Measured properties

## ZnS (cubic (-43m))
Lab-measured results
elastic constant C12: 65 GPa

## ThO2 (298 K)
Lab-measured results
elastic constant C12: 106 GPa

## Si (Fd-3m, diamond structure)
Lab-measured results
elastic constant C12: 65 GPa

## KI (298 K)
Lab-measured results
elastic constant C12: 4.7 GPa

## TiO2 (P42/mnm, rutile, 298 K)
Lab-measured results
elastic constant C12: 177 GPa

## LiCl (Fm-3m, rock salt)
Lab-measured results
elastic constant C12: 23 GPa

## ZrSiO4 (zircon)
Lab-measured results
elastic constant C12: 70 GPa

## ZnTe (cubic, 298 K)
Lab-measured results
elastic constant C12: 41 GPa

## Cu (copper, 298 K)
Lab-measured results
elastic constant C12: 122 GPa

## CdS (P63mc, wurtzite)
Lab-measured results
elastic constant C12: 50 GPa

## Al (Fm-3m, fcc, 298 K)
Lab-measured results
elastic constant C12: 60 GPa

## GaSb (F-43m, zinc blende)
Lab-measured results
elastic constant C12: 41 GPa

## Ta (Im-3m, bcc, adiabatic, 298 K)
Lab-measured results
elastic constant C12: 161 GPa

## TeO2 (tetragonal, 298 K)
Lab-measured results
elastic constant C12: 51 GPa

## Nb (Im-3m, bcc)
Lab-measured results
elastic constant C12: 135 GPa

## KCl (80 K)
Lab-measured results
elastic constant C12: 5.8 GPa

## SiO2 (β, 873 K)
Lab-measured results
elastic constant C12: 16 GPa

## Si0.50Ge0.50 (film, 80 A epitaxial film on Si(100), 298 K)
Lab-measured results
elastic constant C12: 55 GPa

## Nb (300 K)
Lab-measured results
elastic constant C12: 135 GPa

## MgSiO3 (orthorhombic perovskite, 298 K)
Lab-measured results
elastic constant C12: 117 GPa

## Y (hexagonal, 200 K)
Lab-measured results
elastic constant C12: 29 GPa

## EuO (Fm-3m, 78 K)
Lab-measured results
elastic constant C12: 42 GPa

## Zn (298 K)
Lab-measured results
elastic constant C12: 34 GPa

## Cd
Lab-measured results
elastic constant C12: 40 GPa